Values from experiment

composition, source, unit cell
"SmNi2.67Sn5.44 (Im-3, GdNi2.67Sn5.44 type)", measured, a = 11.871 Å
"Sn4Bi2Se7 (cubic, 298 K)", measured, a = 5.948 Å
"TlCaBa2Cu2O7 (P4/mmm, ceramic, 1122, tetragonal, 298 K)", measured, "a = 3.85 Å, c = 12.728 Å"
Mo16N7 (tetragonal), measured, "a = 8.41 Å, c = 8.05 Å"
Cu2CdSnSe4 (tetragonal), measured, c = 11.47 Å
"Mg3N2 (Ia-3, anti-bixbyite)", measured, a = 9.953 Å
"BaFI (P4/nmm, PbFCl type)", measured, "a = 4.654 Å, c = 7.962 Å"
"La0.95Sr0.05Ga0.9Mg0.1O3 (body-centered orthorhombic perovskite, oxygen-deficient, O3-delta; Czochralski-grown, 298 K)", measured, "a = 7.794 Å, b = 5.499 Å, c = 5.538 Å"
"V3Si (cubic, undeformed, 24.6 at% Si, 80 K)", measured, a = 4.719 Å
SrAl2(PO4)2F2 (orthorhombic), measured, "a = 12.026 Å, b = 12.199 Å, c = 4.666 Å"
"Mo2Tc3 (Pm-3n, Cr3Si type)", measured, a = 4.934 Å
"Cd0.8In0.2Co0.2Cr1.8S4 (Fd-3m, spinel)", measured, a = 10.248 Å